Measured properties

[lab-measured] Cu (storage modulus, DMA reference material, 75 K): Young's modulus = 121 GPa
[lab-measured] SiC (ceramic, sintered and post-HIPed, 98-99% SiC, zero porosity, guideline value): Young's modulus = 430 GPa